Values from experiment

By experiment, one obtains for Br2 (molecular, approximate, to dissociated (non-molecular) metallic phase) a transition pressure of 80 GPa.
By experiment, one obtains for AlP (F-43m, zincblende, to NiAs structure, on loading) a transition pressure of 14 GPa.
Measurements on P (R-3m, arsenic-type, to simple cubic) yield a transition pressure of 9.5 GPa.
Measurements on BaCO3 (Pnma, witherite, to hexagonal structure, displacive, approximate) yield a transition pressure of 7 GPa.